Laboratory data

As measured, Ti3Al (polycrystal, listed as ambient, may be a mean to higher temperature) is found to have a linear thermal expansion coefficient of 8.6 10⁻⁶/K.
Ta5Si3 (hexagonal Nowotny, along c, 293 to 1273 K) was studied experimentally, and its linear thermal expansion coefficient equals 6.6 10⁻⁶/K.
BeAl2O4 (chrysoberyl, along principal axis 1 of 3) was studied experimentally, and its linear thermal expansion coefficient equals 6 10⁻⁶/K.
As measured, MgO is found to have a linear thermal expansion coefficient of 11.52 10⁻⁶/K.
As measured, Cu (523 K) is found to have a linear thermal expansion coefficient of 18.2 10⁻⁶/K.
SiC (high-purity particles) was studied experimentally, and its linear thermal expansion coefficient equals 4.9 10⁻⁶/K.
MgO (ceramic, periclase, mean up to 1000 C) was studied experimentally, and its linear thermal expansion coefficient equals 14.2 10⁻⁶/K.
Bi2Te3 (in the basal plane, 100 K) was studied experimentally, and its linear thermal expansion coefficient equals 11 10⁻⁶/K.
As measured, KI (300 K) is found to have a linear thermal expansion coefficient of 41.2 10⁻⁶/K.
Zr (P63/mmc, α, hcp, 573 to 673 K) was studied experimentally, and its linear thermal expansion coefficient equals 6.92 10⁻⁶/K.
BeO (ceramic, sintered, 3.5% porosity, 1473 K) was studied experimentally, and its linear thermal expansion coefficient equals 10.9 10⁻⁶/K.
Al2O3 was studied experimentally, and its linear thermal expansion coefficient equals 8.8 10⁻⁶/K.
NH4H2PO4 (KDP type, mean over the temperature range investigated, along c) was studied experimentally, and its linear thermal expansion coefficient equals 1.9 10⁻⁶/K.
Sb (273 to 373 K) was studied experimentally, and its linear thermal expansion coefficient equals 10.4 10⁻⁶/K.
As measured, Al2O3 (ceramic, 99.9% purity, 298 to 1273 K) is found to have a linear thermal expansion coefficient of 7.9 10⁻⁶/K.
As measured, Cr is found to have a linear thermal expansion coefficient of 6 10⁻⁶/K.
As measured, Pd (forged, 313 K) is found to have a linear thermal expansion coefficient of 11.76 10⁻⁶/K.
As measured, Au (Fm-3m, cubic close packed, 298 to 1273 K) is found to have a linear thermal expansion coefficient of 16.95 10⁻⁶/K.
As measured, MgF2 (Kodak Irtran 1) is found to have a linear thermal expansion coefficient of 10.7 10⁻⁶/K.
YAlO3 (orthorhombic, along a) was studied experimentally, and its linear thermal expansion coefficient equals 9.5 10⁻⁶/K.
H2O (ice, 233 K) was studied experimentally, and its linear thermal expansion coefficient equals 47.4 10⁻⁶/K.
Al0.68Sc0.32N (film, film on Al2O3, along c) was studied experimentally, and its linear thermal expansion coefficient equals 6.38 10⁻⁶/K.
Sm2O3 (373 to 1273 K) was studied experimentally, and its linear thermal expansion coefficient equals 9.9 10⁻⁶/K.
Pt (1500 K) was studied experimentally, and its linear thermal expansion coefficient equals 12.8 10⁻⁶/K.